Measurements on Nd1.1Fe4B4 (Fe-B sublattice subcell of composite structure, 298 K) yield a unit cell of c = 3.894 Å.

By experiment, one obtains for K6Sn4(SO4)6Cl2 (P63, apatite) a unit cell of c = 7.56 Å.

By experiment, one obtains for VO2 (VO2(B), metastable phase) a unit cell of a = 12.03 Å, b = 3.693 Å, c = 6.42 Å.

By experiment, one obtains for Ar (fcc, 0 K) a unit cell of a = 5.35 Å.

Measurements on Al(OH)3 (doyleite) yield a unit cell of a = 5 Å, c = 4.983 Å.

Measurements on Zr(Al0.2Fe0.8)2 (Fd-3m, C15) yield a unit cell of a = 7.126 Å.

Measurements on BaSnO3 (Pm-3m, cubic perovskite) yield a unit cell of a = 4.119 Å.

By experiment, one obtains for Ca a unit cell of a = 5.57 Å.

By experiment, one obtains for Ag3.95Ba4Ge2Te9 (orthorhombic) a unit cell of a = 8.684 Å, b = 13.642 Å, c = 10.261 Å.

By experiment, one obtains for CrI2 (CrI2(II), orthorhombic) a unit cell of a = 3.915 Å, b = 7.56 Å, c = 13.553 Å.

Measurements on Ge7Sb2Te10 (trigonal) yield a unit cell of c = 104.42 Å.

Measurements on Cs2AgErCl6 (Fm-3m, elpasolite (cubic K2NaAlF6 type)) yield a unit cell of a = 10.682 Å.